Measured properties

## MnAl (metastable)
Lab-measured results
Curie temperature: 650 K

## SmZn
Lab-measured results
Curie temperature: 127 K

## Ba0.84Sr1.16FeMoO6
Lab-measured results
Curie temperature: 399 K

## CoS1.94Se0.06 (bulk, in 1 kOe field)
Lab-measured results
Curie temperature: 100 K